Experimental results

## PbCO3 (specific gravity relative to water)
Experimental results
density: 6.4 g/cm³

## Nb3(PO4)5
Experimental results
density: 2.83 g/cm³

## Na13(H3O)2B6P11O42(OH)2Cl2(H2O) (cubic, calculated from X-ray cell)
Experimental results
density: 2.378 g/cm³

## Nb (Im-3m, bcc, 293 K)
Experimental results
density: 8.581 g/cm³

## Zn (printed as specific gravity)
Experimental results
density: 7 g/cm³

## Ca2SiO4 (β, larnite)
Experimental results
density: 3.338 g/cm³

## Fe3O4 (magnetite, 296 K)
Experimental results
density: 5.1 g/cm³

## Pr3Se2SiN3 (trigonal, X-ray density)
Experimental results
density: 6.047 g/cm³

## HgGa2Te4 (298 K)
Experimental results
density: 6.42 g/cm³

## K2Ca2(SO4)3 (P212121, calcium langbeinite, orthorhombic, low-temperature phase, below 184 C)
Experimental results
density: 2.686 g/cm³

## U (α, 293 K)
Experimental results
density: 19 g/cm³

## GeFe2O4 (Fd-3m, spinel, X-ray density, natural brunogeierite)
Experimental results
density: 5.51 g/cm³

## Mg3Al2(SiO4)3 (pyrope (garnet))
Experimental results
density: 3.51 g/cm³

## Dy2S3 (type A)
Experimental results
density: 6.5 g/cm³

## NaNiO2 (monoclinic low-temperature form)
Experimental results
density: 4.72 g/cm³

## Pd
Experimental results
density: 11.95 g/cm³

## CaH2
Experimental results
density: 1.8 g/cm³

## Cu2S (P63/mmc, hexagonal chalcocite)
Experimental results
density: 5.8 g/cm³

## NaH2PO4(H2O) (orthorhombic)
Experimental results
density: 2.04 g/cm³

## Rb2Cr2O7 (P-1, triclinic, X-ray density)
Experimental results
density: 3.25 g/cm³

## HgTe (F-43m, zincblende, calculated from unit cell)
Experimental results
density: 8.12 g/cm³

## Ge (Fd-3m, diamond cubic, given as specific gravity)
Experimental results
density: 5.35 g/cm³

## Cu2SrSiS4 (X-ray density, trigonal)
Experimental results
density: 3.825 g/cm³

## Ag2Te (I, cubic, X-ray density, 1098 K)
Experimental results
density: 7.702 g/cm³